## Pd (200 K)
Measured results
thermal conductivity: 75.5 W/(m K)